Measured properties

compound & method & linear thermal expansion coefficient [10⁻⁶/K] \\
\hline
SiO2 (amorphous, 1073 K) & experiment & 0.34 \\